Experiments find that KAuSe (orthorhombic) has a unit cell of a = 6.494 Å, b = 8.107 Å, c = 6.672 Å.
Experiment gives LaNi5 (P6/mmm, CaCu5 type) a unit cell of a = 5.023 Å, c = 3.983 Å.
Experiments find that TmFeZnO4 (R-3m, (1,1)-type) has a unit cell of a = 3.45 Å, c = 25.25 Å.
Experiment gives Mo2C (L'3) a unit cell of a = 3.02 Å, c = 4.75 Å.
Experiment gives NaSbBe4O7 (P63mc, swedenborgite) a unit cell of a = 5.47 Å, c = 8.92 Å.
Experiment gives Pd0.165Sb0.835 (Pm-3m, simple cubic, metastable phase) a unit cell of a = 3 Å.
Experiment gives SrAl1.9YbSi2.1O1.9N5.1 (hexagonal) a unit cell of a = 6.056 Å, c = 9.83 Å.
Experiments find that Cu2SnS3 (cubic) has a unit cell of a = 5.445 Å.
Experiment gives CrGa4 (PtHg4 type) a unit cell of a = 5.64 Å.
Experiments find that Sr(In0.5Nb0.5)O3 (perovskite) has a unit cell of a = 4.057 Å.
Experiments find that AgGaP2Se6 (α, orthorhombic) has a unit cell of a = 12.169 Å, b = 22.484 Å, c = 7.473 Å.
Experiment gives NiV3 (Pm-3n, A15) a unit cell of a = 4.71 Å.